compound	melting point (experimental) [°C]
H2Se	-64
GaBr3	121.5
CsNO2	406
NaAlSi3O8 (P-1, albite, approximate)	1100
Be13Zr	1800
KHSO4	205
Os	3030
Na (β)	97.86